composition	unit cell (lab-measured)
Se (γ, 298 K)	a = 4.365 Å, c = 4.958 Å